Task: give the experimental result for MnO(OH) (monoclinic).
Answer: density 4.2 g/cm³

Q: What density has been measured for Sb2S3 (printed as specific gravity)?
A: 4.64 g/cm³.

Q: What density has been measured for Hg3S2F2 (cubic, calculated from lattice parameter)?
A: 8.68 g/cm³.

Task: give the experimental result for Ca4P2O9 (hilgenstockite, orthorhombic).
Answer: density 3.06 g/cm³

Q: What density has been measured for HoB12?
A: 4.652 g/cm³.

Task: give the experimental result for Mg0.9804In0.0196 (hexagonal, 298 K).
Answer: density 1.8603 g/cm³

Task: give the experimental result for Ni12P5.
Answer: density 7.64 g/cm³

Q: What density has been measured for Ca3Cr2Si3O12 (Ia-3d, uvarovite, calculated from lattice constant)?
A: 3.85 g/cm³.

Q: What density has been measured for Cr3P (tetragonal)?
A: 6.1 g/cm³.

Task: give the experimental result for K6Sn4Se11(H2O)8 (monoclinic, calculated from lattice parameters).
Answer: density 3.265 g/cm³

Task: give the experimental result for H2O (ice, 273 K).
Answer: density 0.922 g/cm³

Task: give the experimental result for Ca5(PO4)3F (theoretical density).
Answer: density 3.2 g/cm³

Task: give the experimental result for AlNH4(SO4)2(H2O)12.
Answer: density 1.645 g/cm³

Q: What density has been measured for S (β, monoclinic, 293 K)?
A: 1.96 g/cm³.

Q: What density has been measured for CaAl2O4(H2O)10 (hexagonal CAH10)?
A: 1.72 g/cm³.

Q: What density has been measured for Ba3Al2P4 (orthorhombic, 200 K)?
A: 4.042 g/cm³.

Q: What density has been measured for Y (P63/mmc, hcp, 293 K)?
A: 4.48 g/cm³.

Q: What density has been measured for C (Fd-3m, diamond, calculated from X-ray cell)?
A: 3.515 g/cm³.

Q: What density has been measured for In (tetragonal, 298 K)?
A: 7.3 g/cm³.

Q: What density has been measured for Pb4FeSb6S14 (jamesonite)?
A: 5.6 g/cm³.

Task: give the experimental result for Te.
Answer: density 6.4 g/cm³

Task: give the experimental result for Co3S4 (Fd-3m, linnaeite).
Answer: density 4.8 g/cm³

Task: give the experimental result for Nd2S3 (type A).
Answer: density 5.36 g/cm³

Q: What density has been measured for UCuP2 (tetragonal)?
A: 9.01 g/cm³.